Reported measurements

- U0.9Y0.1Ga2 (P6/mmm, AlB2 type, for U): effective paramagnetic moment (measured) 3.1 μB